Values from experiment

In the laboratory, Gd2Co17 (hexagonal, K1, 298 K) shows a magnetic anisotropy constant of -0.3 MJ/m³.

According to lab measurements, Sr2FeMoO6 (P4/mmm, double perovskite) has a magnetic anisotropy constant of 0.028 MJ/m³.

In the laboratory, Al0.209Fe2.786O4 (K1, 200 K) shows a magnetic anisotropy constant of -0.0156 MJ/m³.

In the laboratory, Fe3O4 (cubic, 298 K) shows a magnetic anisotropy constant of -0.011 MJ/m³.

In the laboratory, Ti0.10Fe2.90O4 (K1, 200 K) shows a magnetic anisotropy constant of -0.0276 MJ/m³.

In the laboratory, YFe11TiC0.9 (4.2 K) shows a magnetic anisotropy constant of 1.4 MJ/m³.

In the laboratory, Ni (K1, 293 K) shows a magnetic anisotropy constant of -0.0048 MJ/m³.

In the laboratory, BaFe12O19 (K1) shows a magnetic anisotropy constant of 0.3 MJ/m³.

In the laboratory, Y2.6Sm0.4Ga1.2Fe3.8O12 (film, uniaxial Ku of [111] epitaxial film, not cubic K1; nominal composition) shows a magnetic anisotropy constant of 0.0014 MJ/m³.

In the laboratory, NiFe2O4 (cubic, K1, 298 K) shows a magnetic anisotropy constant of -0.0062 MJ/m³.

According to lab measurements, FeNi (P4/mmm, film, L1_0, uniaxial Ku, partially ordered, on Au-Cu-Ni buffer layer) has a magnetic anisotropy constant of 0.7 MJ/m³.

In the laboratory, MgFe2O4 (spinel, 293 K) shows a magnetic anisotropy constant of -0.0025 MJ/m³.

In the laboratory, Fe (cubic, K1) shows a magnetic anisotropy constant of 0.053 MJ/m³.

In the laboratory, YCo5 (P6/mmm, CaCu5 type) shows a magnetic anisotropy constant of 6.5 MJ/m³.

According to lab measurements, Li0.5Fe2.5O4 (Fd-3m, spinel, 298 K) has a magnetic anisotropy constant of -0.008 MJ/m³.

In the laboratory, Ni0.7Co0.004Fe2.2O4 (cubic ferrite, 293 K) shows a magnetic anisotropy constant of -0.001 MJ/m³.

In the laboratory, Fe0.15Co0.25Ni0.6 (K1, 653 K) shows a magnetic anisotropy constant of -0.0003 MJ/m³.

According to lab measurements, Fe (273 K) has a magnetic anisotropy constant of 0.0475 MJ/m³.

According to lab measurements, Co (uniaxial, easy axis c) has a magnetic anisotropy constant of 0.6 MJ/m³.

In the laboratory, MnFe2O4 (spinel, K1, cubic, 90 K) shows a magnetic anisotropy constant of -0.02 MJ/m³.

In the laboratory, Mn1.0Fe1.9O4 (293 K) shows a magnetic anisotropy constant of -0.0033 MJ/m³.

In the laboratory, MnFe2O4 (spinel) shows a magnetic anisotropy constant of -0.00407 MJ/m³.

In the laboratory, Mn2Ga (I4/mmm, film, D0_22, uniaxial Ku, on SrTiO3 (001), 300 K) shows a magnetic anisotropy constant of 1.5 MJ/m³.

According to lab measurements, Fe2O3 (maghemite (gamma)) has a magnetic anisotropy constant of -0.00465 MJ/m³.